[measured] NH4Al(SeO4)2(H2O)12 (alum): elastic constant C12 = 10.4 GPa
[measured] NH4Cl (solid, 290 K): elastic constant C12 = 8.66 GPa